Laboratory data

composition, source, elastic constant C12 [GPa]
NH4Al(SO4)2(H2O)12 (298 K), lab-measured, 10.9
Mo (cubic), lab-measured, 174
"TlBr (cubic, 298 K)", lab-measured, 14.8
Al2O3 (700 K), lab-measured, 164.89
"HgS (α (cinnabar), constant electric field)", lab-measured, 7.02
"MgO (Fm-3m, periclase, 298 K)", lab-measured, 95.1
"Al2O3 (R-3c, corundum, 900 K)", lab-measured, 162.4
Mn0.45Zn0.50Fe2.05O4 (298 K), lab-measured, 142
"GaN (P63mc, wurtzite, 298 K)", lab-measured, 145
"NaBr (Fm-3m, NaCl type, 298 K)", lab-measured, 10.6
Al2O3, lab-measured, 174.7
"Na (Im-3m, bcc)", lab-measured, 6.22
"In (bct, 300 K)", lab-measured, 40.06
"Nb (cubic, 298 K)", lab-measured, 134
KCl (150 K), lab-measured, 6.22
"Si (pure, 298 K)", lab-measured, 63.94
"SiC (P63mc, 6H, 70 to 300 K)", lab-measured, 92
"Cr (Im-3m, bcc)", lab-measured, 67
LiF, lab-measured, 48
"CaMg2 (hexagonal, adiabatic, 298 K)", lab-measured, 15.9
"SrO (Fm-3m, rocksalt)", lab-measured, 46
"Zr0.85Y0.15O1.925 (cubic fluorite, 298 K)", lab-measured, 95
"CdSe (P63mc, wurtzite)", lab-measured, 46.1
"Mg (hexagonal, adiabatic, 298 K)", lab-measured, 26.24